Measured properties

Experiments find that Ca3Al2Si3O12 (at 589 nm, grossularite) has a refractive index of 1.734. Experiments find that CsNO3 (at 589 nm, in the basal plane) has a refractive index of 1.558. Experiment gives NaF (at 297 nm) a refractive index of 1.3433. Experiments find that Na2Al12O19 (at 589 nm, hexagonal, in the basal plane) has a refractive index of 1.686.